Experimental results

Experiments find that SiO2 (amorphous, 298 K) has a static permittivity of 3.8.
Experiment gives Ba2NaNb5O15 (orthorhombic, at 1 kHz, along c, 298 K) a static permittivity of 41.7.